[lab-measured] Al6Si2O13 (at 589 nm, mullite): birefringence = 0.012
[lab-measured] Na4AlBeSi4O12Cl (tugtupite, natural mineral): birefringence = 0.006
[lab-measured] AgAsS2 (at 589 nm, smithite): birefringence = 0.45
[lab-measured] CaAl2Si3O10(H2O)3 (at 589 nm, scolecite, gamma minus alpha): birefringence = 0.007
[lab-measured] S (at 589 nm): birefringence = 0.291
[lab-measured] NaNO3 (green light, optically negative): birefringence = 0.25
[lab-measured] CaSiO3 (at 589 nm, wollastonite, triclinic): birefringence = 0.014
[lab-measured] CaAl2Si4O12(H2O)6 (levynite): birefringence = 0.005
[lab-measured] TiO2 (I41/amd, anatase): birefringence = 0.056
[lab-measured] CaTiSiO5 (at 589 nm, titanite): birefringence = 0.12
[lab-measured] ZnO (at 589 nm, zincite, uniaxial positive): birefringence = 0.016
[lab-measured] ZnGeP2 (positive uniaxial): birefringence = 0.039